[lab-measured] Al (mono-vacancy, from two-vacancy-type analysis of diffusion and concentration data): vacancy migration energy = 0.62 eV
[lab-measured] Fe (fcc): vacancy migration energy = 1.26 eV
[lab-measured] Pb (fcc): vacancy migration energy = 0.43 eV
[lab-measured] FeAl (approximate literature value): vacancy migration energy = 1.5 eV
[lab-measured] W: vacancy migration energy = 1.9 eV
[lab-measured] C (graphite, from slow annealing of He+ irradiation defects, for C, in the basal plane): vacancy migration energy = 1.8 eV
[lab-measured] CoO (NaCl structure, from tracer diffusion divided by nonstoichiometry, for Co): vacancy migration energy = 1.41 eV
[lab-measured] Ni (fcc): vacancy migration energy = 1.32 eV
[lab-measured] NaCl (enthalpy at elevated temperatures, for Na): vacancy migration energy = 0.65 eV
[lab-measured] Th0.925Y0.15O2.075 (fluorite, from oxygen-vacancy mobility, doped with Y2O3, for O): vacancy migration energy = 1 eV
[lab-measured] NaI (analysis including long-range electrostatic interactions, for I): vacancy migration energy = 0.77 eV